Experimental results

composition, source, unit cell
LaB5O8(OH)NO3(H2O)3, experimental, "a = 6.466 Å, b = 15.618 Å, c = 10.78 Å"
MoCl5 (monoclinic), experimental, "a = 17.31 Å, b = 17.81 Å, c = 6.08 Å"
TmCoO3 (orthorhombic), experimental, "a = 5.104 Å, b = 5.417 Å, c = 7.325 Å"
KCa4B22O32(OH)10Cl(H2O)4 (volkovskite), experimental, "a = 6.575 Å, b = 23.921 Å, c = 6.522 Å"
"Fe11S12 (pyrrhotite-6C, monoclinic)", experimental, "a = 6.895 Å, b = 11.954 Å, c = 34.518 Å"
"Y2Co7B3 (P6/mmm, 298 K)", experimental, a = 5.036 Å
CaI2(H2O)6 (J1_3 type), experimental, "a = 8.4 Å, c = 4.26 Å"
"ScPO4(H2O)2 (kolbeckite, P21/n setting)", experimental, "a = 5.418 Å, b = 10.25 Å, c = 8.893 Å"
"CdGa2Se4 (I-4, defect chalcopyrite, 298 K)", experimental, "a = 5.743 Å, c = 10.73 Å"
"BaBeF4 (α, barium sulphate type, obtained from aqueous solution)", experimental, a = 8.73 Å
Tm (hex), experimental, a = 3.54 Å
"Ca2MnO3.75F0.25 (I4/mmm, K2NiF4 type)", experimental, "a = 3.712 Å, c = 12.01 Å"
"Ba8NiTa6O24 (P63cm, 8H perovskite)", experimental, "a = 10.075 Å, c = 19.012 Å"
"BeSe (F-43m, sphalerite)", experimental, a = 5.13 Å
"PbSO4 (anglesite, orthorhombic)", experimental, c = 5.398 Å
"ZnTe (F-43m, B3)", experimental, a = 6.079 Å